{"formula": "Cu (fcc, 99.995% pure, 473 K)", "source": "measured", "resistivity [μΩ cm]": 2.94}
{"formula": "Rb2P8W32O112 (ceramic, sintered, 300 K)", "source": "measured", "resistivity [μΩ cm]": 620}
{"formula": "Cu0.8897Al0.1103 (293 K)", "source": "measured", "resistivity [μΩ cm]": 9.61}
{"formula": "Zn (P63/mmc, hcp, 293 K)", "source": "measured", "resistivity [μΩ cm]": 6.3}
{"formula": "Au (electrical conductivity, 273 K)", "source": "measured", "resistivity [μΩ cm]": 2}
{"formula": "Mn (273.2 K)", "source": "measured", "resistivity [μΩ cm]": 143}
{"formula": "W0.99Al0.01 (film, sputtered 1000 A thick film, annealed at 800 C)", "source": "measured", "resistivity [μΩ cm]": 40}
{"formula": "Mg", "source": "measured", "resistivity [μΩ cm]": 4.411}